Experimental results

[experimental] RbFeF3 (powder, site II, stress-free, for Fe, 55 K): quadrupole splitting = 1.4 mm/s
[experimental] (SnO)5(H2O)2 (for Sn): quadrupole splitting = 2.04 mm/s
[experimental] AlFe(CN)6 (for Fe, 80 K): quadrupole splitting = 0.28 mm/s
[experimental] KFe3(SO4)2(OH)6 (jarosite, for Fe): quadrupole splitting = 1.15 mm/s